Values from experiment

composition, source, refractive index
"NH4H2PO4 (at 546 nm, tetragonal, in the basal plane, 298 K)", lab-measured, 1.526
"Al2O3 (sapphire, approximate)", lab-measured, 1.8
Th (at 633 nm), lab-measured, 1.71
"BeO (at 690 nm, in the basal plane, 295.55 K)", lab-measured, 1.7145